Si3N4 (ceramic) by measurement -> Vickers hardness 20 GPa
Cu3Al2 (δ, load-independent, from 0.5-49 N load series) by measurement -> Vickers hardness 6.2 GPa
SiC (ceramic, β, hot-pressed) by measurement -> Vickers hardness 28 GPa
SrHfO3 (ceramic, orthorhombic perovskite, 91% dense, 1 kgf load, 298 K) by measurement -> Vickers hardness 9.3 GPa
B4C by measurement -> Vickers hardness 40 GPa
SiC by measurement -> Vickers hardness 20 GPa
BaSnO3 (ceramic, cubic, about 95% dense, 298 K) by measurement -> Vickers hardness 5 GPa
Zr3AlC2 (P63/mmc, ceramic, 30 N load, reactive hot-pressed) by measurement -> Vickers hardness 4.4 GPa
W (Im-3m, bcc, approximate value) by measurement -> Vickers hardness 3.4 GPa
CaSO4(H2O)2 (gypsum, microhardness) by measurement -> Vickers hardness 0.36 GPa
NbN0.84 (Fm-3m, B1 (NaCl), 300 K) by measurement -> Vickers hardness 13 GPa
Si3N4 (ceramic, HV0.05, residual nitride phase in metal-infiltrated reaction-bonded material) by measurement -> Vickers hardness 25 GPa
Al2O3 (R-3c, ceramic, corundum, 99.9% purity, load 9.8 N) by measurement -> Vickers hardness 18 GPa
SiO2 (amorphous, fused silica) by measurement -> Vickers hardness 6.2 GPa
Ti (P63/mmc, hcp) by measurement -> Vickers hardness 0.97 GPa
SiC (CVD) by measurement -> Vickers hardness 27 GPa
Ge ((111) face) by measurement -> Vickers hardness 9.2 GPa
Ir by measurement -> Vickers hardness 1.8 GPa
ZrC (Fm-3m, B1 (NaCl), MC_x) by measurement -> Vickers hardness 26 GPa
InP ((100) face, undoped, load 50 gf, 298 K) by measurement -> Vickers hardness 4.3 GPa
WC (ceramic, 0.36 um initial grain size, 298 K) by measurement -> Vickers hardness 24 GPa
Ti2SC (polycrystal, 211 MAX phase, 300 N load, 10-20 um grains) by measurement -> Vickers hardness 6 GPa
(MgO)(Al2O3)1.21 (Fd-3m, ceramic, spinel, 0.20 at.% Li, 86 nm grains, about 95% dense) by measurement -> Vickers hardness 14 GPa
Mg3Si4O10(OH)2 (talc) by measurement -> Vickers hardness 0.02 GPa
Al73.9Pd22.2Mn3.9 (ξ' approximant) by measurement -> Vickers hardness 10 GPa
Fe72Cr8P13C7 (amorphous) by measurement -> Vickers hardness 8.3 GPa
Al2O3 (ceramic, grain size 3 um, 99.9% dense) by measurement -> Vickers hardness 20 GPa
Si3N4 (ceramic, hot-pressed at 1700 C, mostly β with some α, glassy phase, load over projected area) by measurement -> Vickers hardness 16 GPa
ZrN (film) by measurement -> Vickers hardness 22 GPa
Y2O3 (ceramic, HV0.5, approximate) by measurement -> Vickers hardness 7 GPa
Mg3Si4O10(OH)2 (talc) by measurement -> Vickers hardness 0.47 GPa
Ce0.12Zr0.88O2 (ceramic, tetragonal, hot isostatically pressed 12Ce-TZP) by measurement -> Vickers hardness 9.2 GPa